Mo was studied experimentally, and its Young's modulus equals 301 GPa. As measured, MgAl2O4 (spinel, from single-crystal elastic compliances, along [111], 298 K) is found to have a Young's modulus of 365 GPa.